compound & method & melting point [°C] \\
\hline
PBr5 & experiment & 100 \\
Ni (Fm-3m, fcc) & experiment & 1458 \\
NH4NO3 (solid, high-temperature modification) & experiment & 169.5 \\
NdB6 (Pm-3m, CaB6 type) & experiment & 2540 \\
NbC (face-centred cubic) & experiment & 3506 \\
SiO2 (α-tridymite (high-temperature form), metastable, superheated crystal) & experiment & 1670 \\
N2O4 (solid, triple point) & experiment & -11.2 \\
Al (freezing point, IPTS-68 scale) & experiment & 660.37 \\
CaMgSiO4 & experiment & 1503 \\
Li2CO3 & experiment & 732 \\
F2 (β) & experiment & -219.67 \\
Li2ZnGe (cubic, congruent) & experiment & 785 \\